Measured properties

- MnWO4 (huebnerite, printed as specific gravity): density (experimental) 7.12 g/cm³
- MnO(OH) (feitknechtite (β), calculated from X-ray cell): density (experimental) 3.8 g/cm³
- Th (Im-3m, β, bcc, phase stable at 1360-1750 C): density (experimental) 11.1 g/cm³
- HgCrO4 (P21/c): density (experimental) 6.14 g/cm³